Laboratory data

Si (n-type; contact is a silicide of the listed metal, with Zr) by measurement -> Schottky barrier for electrons 0.55 eV
SiC (P63mc, 4H, sputtered Mo contact, no nitrogen, with Mo, 298 K) by measurement -> Schottky barrier for electrons 0.68 eV
SiC (P63mc, (000-1) face, 6H, n-type, C-face, as-deposited contact, with Al) by measurement -> Schottky barrier for electrons 0.84 eV
ZrO2 ((001) face, cubic, yttria-stabilised, about 0.5 monolayer Al at interface, from gap 5.80 eV minus hole barrier, with Ni) by measurement -> Schottky barrier for electrons 2.04 eV
CdP2 (2e+16 carriers per cm³, n-type, metal deposited in vacuum, cleaved surface, with Ag) by measurement -> Schottky barrier for electrons 1.03 eV
PbO (film, passive or anodic film on its parent metal, in electrolyte, with Pb) by measurement -> Schottky barrier for electrons 1 eV
GaAs ((100) face, 6e+16 carriers per cm³, n-type, clean interface, with Au, 298 K) by measurement -> Schottky barrier for electrons 0.87 eV
ZnSe (n-type, with Mg, 300 K) by measurement -> Schottky barrier for electrons 0.7 eV
SiC (P63mc, 4H, mean barrier of inhomogeneous contact, unannealed, with Ti, 173 to 373 K) by measurement -> Schottky barrier for electrons 1.31 eV
GaAs (approximate; depends on GaAs orientation and deposition, with ErAs) by measurement -> Schottky barrier for electrons 0.88 eV
SiC (P63mc, 4H, Si face, zero-field barrier, with Ti) by measurement -> Schottky barrier for electrons 1.1 eV
GaAs (F-43m, (001) face, zincblende, doping type not stated; single-crystalline Al film; independent of initial surface reconstruction, with Al) by measurement -> Schottky barrier for electrons 0.8 eV
MoSe2 (4.5 nm thick flake, transistor contact, approximate, assumes electron mass 0.55, with Ni) by measurement -> Schottky barrier for electrons 0.28 eV
Si (n-type epitaxial layer, 0.4 ohm cm, Richardson constant 120 A/cm2/K2, with Al) by measurement -> Schottky barrier for electrons 0.7 eV
Si ((100) face, n-type, flat epitaxial interface, 6-fold coordinated Ni, with NiSi2) by measurement -> Schottky barrier for electrons 0.4 eV
AlAs ((110) face, n-type, atomically clean surface, with Pt, 300 K) by measurement -> Schottky barrier for electrons 1 eV
CdTe (low-resistivity n-type, with Pd) by measurement -> Schottky barrier for electrons 0.65 eV
GaP (n-type; average where reported values spread, with Ti, 300 K) by measurement -> Schottky barrier for electrons 1.12 eV
TiO2 (35 nm sputtered Au, in air, barrier raised by adsorbed oxygen, with Au, 401 K) by measurement -> Schottky barrier for electrons 1.18 eV
GaAs (n-type, with Ti) by measurement -> Schottky barrier for electrons 0.84 eV
Si ((111) face, n-type, with PtSi) by measurement -> Schottky barrier for electrons 0.82 eV
GaAs (film, 1e+16 carriers per cm³, MOCVD-grown GaAs, metal deposited in UHV, with Ir) by measurement -> Schottky barrier for electrons 0.9 eV
Si (n-type, with Y) by measurement -> Schottky barrier for electrons 0.4 eV
InP (with Au, 300 K) by measurement -> Schottky barrier for electrons 0.52 eV
GaAs (n-type, ideality factor 1.05, with Au) by measurement -> Schottky barrier for electrons 0.783 eV
GaAs (vacuum cleaved, with Cu, 300 K) by measurement -> Schottky barrier for electrons 0.87 eV
GaN (approximate; Ni/Au contact; high-temperature I-V and low-temperature C-V agree, with Ni) by measurement -> Schottky barrier for electrons 1.1 eV
Si ((111) face, saturation value for thick silicide overlayer, approximate, with Pd2Si, 298 K) by measurement -> Schottky barrier for electrons 0.75 eV
SiC (α, n-type, polycrystalline silicide contact, with Pt2Si) by measurement -> Schottky barrier for electrons 1.26 eV
Si (n-type Si, with Hf) by measurement -> Schottky barrier for electrons 0.58 eV
Si (n-type; average where reported values spread, with Pd, 300 K) by measurement -> Schottky barrier for electrons 0.8 eV
Si ((100) face, n-type, epitaxial flat unfaceted interface, with NiSi2) by measurement -> Schottky barrier for electrons 0.4 eV